compound, source, linear thermal expansion coefficient [10⁻⁶/K]
Ni, lab-measured, 12
"NaF (Fm-3m, NaCl structure, 600 K)", lab-measured, 41
"Zr (in the basal plane, 300 K)", lab-measured, 4.7
"ZrSiO4 (I41/amd, zircon, 298 to 1773 K)", lab-measured, 5.1
"Bi0.95La0.05NiO3 (ceramic, perovskite, across charge-transfer transition, coexisting triclinic and orthorhombic phases, 320 to 380 K)", lab-measured, -82
"BN (ceramic, hexagonal, hot-pressed, 97% BN, perpendicular to molding pressure, 297 to 1253 K)", lab-measured, 0.77
"LiIO3 (in the basal plane, 400 K)", lab-measured, 28
"LiIO3 (P63, along c)", lab-measured, 48
"CaZr4P6O24 (NaZr2P3O12 (NZP) type, along a)", lab-measured, -5.1
"SiO2 (amorphous, mean, from total elongation 0-1000 °C, 273 to 1273 K)", lab-measured, 0.54
"C (P63/mmc, graphite, pseudo-crystal pyrolytic graphite, along c, 798 K)", lab-measured, 29
La2Ce2O7 (573 to 1473 K), lab-measured, 12